{"formula": "Rh2Te", "source": "measured", "superconducting temperature [K]": 0.49}
{"formula": "Hg (solid, one of two values listed)", "source": "measured", "superconducting temperature [K]": 4.15}
{"formula": "Tl7Sb2", "source": "measured", "superconducting temperature [K]": 5.2}
{"formula": "Mo3(Se0.7S0.3)4 (Mo3Se4 type, upper end of transition width, zero pressure)", "source": "measured", "superconducting temperature [K]": 2.52}
{"formula": "Re (hexagonal)", "source": "measured", "superconducting temperature [K]": 1.7}
{"formula": "Bi2Sr2Ca2Cu3O10 (film, 2223, ideal formula given; layer-by-layer sputtered, postannealed in O2)", "source": "measured", "superconducting temperature [K]": 110}
{"formula": "Bi2Sr2CaCu2O8", "source": "measured", "superconducting temperature [K]": 80}
{"formula": "B4HoRh4 (oC108 (B4LuRh4 type))", "source": "measured", "superconducting temperature [K]": 1.4}
{"formula": "RbHg", "source": "measured", "superconducting temperature [K]": 1.17}
{"formula": "SmFeAsO0.85F0.15 (P4/nmm, polycrystal, ZrCuSiAs type, midpoint, nominal composition, annealed at 1200 C)", "source": "measured", "superconducting temperature [K]": 41.2}
{"formula": "Tl2Ba2CuO6 (Tl-2201, highest reported, ideal formula)", "source": "measured", "superconducting temperature [K]": 90}
{"formula": "Nb3Si (Pm-3n, film, A15, onset, metastable, dc getter sputtered)", "source": "measured", "superconducting temperature [K]": 14}
{"formula": "YC2 (I4/mmm, CaC2 type, approximate, earlier report)", "source": "measured", "superconducting temperature [K]": 3.88}
{"formula": "YBa2Cu3O6.9 (ceramic, zero resistance, slow-cooled sample)", "source": "measured", "superconducting temperature [K]": 89}
{"formula": "RhBi3 (CaLiSi2 type, oP16)", "source": "measured", "superconducting temperature [K]": 3.2}
{"formula": "Mo (bcc)", "source": "measured", "superconducting temperature [K]": 0.9}